In the laboratory, Ni2MnGa (Heusler, 290 K) shows a saturation magnetisation of 0.603 T. According to lab measurements, Y3Fe5O12 (polycrystal) has a saturation magnetisation of 0.2 T. In the laboratory, CoFe2O4 (spinel, 298 K) shows a saturation magnetisation of 0.53 T. In the laboratory, Y3AlFe4O12 (Ia-3d, garnet) shows a saturation magnetisation of 0.04 T. In the laboratory, Fe (0 K) shows a saturation magnetisation of 2.14 T. In the laboratory, Y2.66Gd0.34Fe4.19Al0.67Mn0.09O12 (Ia-3d, ceramic, garnet, 1.4% porosity, extrapolated to H=0 from high fields, 298 K) shows a saturation magnetisation of 0.0671 T. According to lab measurements, Ni50.0Mn29.0Ga21.0 (martensite) has a saturation magnetisation of 0.547 T. In the laboratory, Y2.2Ca0.8Fe4.15V0.4In0.45O12 (Ia-3d, ceramic, garnet, 300 K) shows a saturation magnetisation of 0.105 T. According to lab measurements, Co35Fe65 (bulk alloy, approximate) has a saturation magnetisation of 2.4 T. In the laboratory, Co (293 K) shows a saturation magnetisation of 1.78 T. According to lab measurements, MnFe2O4 (jacobsite, 0 K) has a saturation magnetisation of 0.704 T. According to lab measurements, Eu1.5Gd1.5Al0.5Fe4.5O12 (Ia-3d, garnet) has a saturation magnetisation of 0.0219 T. According to lab measurements, Fe (Im-3m, bcc, very low temperature, small applied field) has a saturation magnetisation of 2.14 T. According to lab measurements, CoFe2O4 has a saturation magnetisation of 0.6 T. In the laboratory, BaZnFe17O27 (W-type, 293 K) shows a saturation magnetisation of 0.478 T. In the laboratory, Tb shows a saturation magnetisation of 3.4 T.